{"formula": "Pb8As2O13", "source": "measured", "melting point [°C]": 860}
{"formula": "BeI2 (approximate value)", "source": "measured", "melting point [°C]": 500}
{"formula": "Pt0.901Au0.099 (solidus)", "source": "measured", "melting point [°C]": 1710}
{"formula": "Sm2S3", "source": "measured", "melting point [°C]": 1770}